Ba (Im-3m, bcc, 293 K) | lab-measured | unit cell a = 5.02 Å
YBa2Cu3O6.98 (orthorhombic I) | lab-measured | unit cell a = 3.82 Å
Pr2Fe23B3 (metastable cubic phase) | lab-measured | unit cell a = 14.18 Å
Tm10Ni9In20 (Ho10Ni9In20 type) | lab-measured | unit cell a = 13.25 Å, c = 9.06 Å